[lab-measured] Bi1.3Sb0.7Ni9S8 (P4/mmm, hauchecornite, for Bi-S): bond length = 2.8 Å
[lab-measured] CsBeF3 (mean, 8-coordinated Cs, for Cs-F): bond length = 3.1 Å
[lab-measured] Mg2SiO4 (Pnma, forsterite, Mg(1)-O(2) bond, for Mg-O, 1323 K): bond length = 2.1 Å
[lab-measured] Po (Pm-3m, α, simple cubic, for Po-Po, 283 K): bond length = 3.3 Å
[lab-measured] EuNi2P2 (I4/mmm, ThCr2Si2 type, for P-P): bond length = 2.4 Å
[lab-measured] Rb9O2 (for Rb-O): bond length = 2.7 Å
[lab-measured] CdPd(CN)6 (Fm-3m, cubic face-centered, for C-N): bond length = 1.1 Å
[lab-measured] Tl0.33TaSe2 (for Tl-Se): bond length = 3.2 Å